NaNO2 (ferroelectric, 293 K) by measurement -> optical gap 3.14 eV
Si0.52Ge0.48 (amorphous, film, hydrogenated alloy (a-Si1-xGex:H), optical absorption) by measurement -> optical gap 1.34 eV
Cu2ZnSiSe4 (unpolarized light, optical absorption, 300 K) by measurement -> optical gap 2.33 eV
MgO (mostly optical gaps, may exceed electronic gap) by measurement -> optical gap 8.0 eV